Laboratory data

formula	resistivity (experimental) [μΩ cm]
C16AsF5 (conductivity, along metallic layers, in the basal plane, 295 K)	2.5
Mn (polycrystal, 273.2 K)	138